Experiments find that SiO2 (stishovite, 298 K) has an elastic constant C12 of 211 GPa.
Experiment gives NaI (300 K) an elastic constant C12 of 9.12 GPa.
Experiments find that MgO (periclase, 298 K) has an elastic constant C12 of 95.3 GPa.
Experiment gives Cu (Fm-3m, fcc, 298 K) an elastic constant C12 of 121 GPa.
Experiment gives W (293 K) an elastic constant C12 of 205.8 GPa.
Experiments find that Al2O3 (trigonal (rhombohedral)) has an elastic constant C12 of 162.8 GPa.
Experiment gives CaF2 (cubic, 298 K) an elastic constant C12 of 48.7 GPa.
Experiment gives CaCO3 (R-3c, calcite, 298 K) an elastic constant C12 of 55.41 GPa.